Measured properties

MnAlGe (P4/nmm, tetragonal) by measurement -> density 5.65 g/cm³
Pr2Si2O7 (P41, β, X-ray density) by measurement -> density 5.3 g/cm³
CaF2 (298 K) by measurement -> density 3.179 g/cm³
KAlSi3O8 (C2/m, orthoclase, specific gravity) by measurement -> density 2.5 g/cm³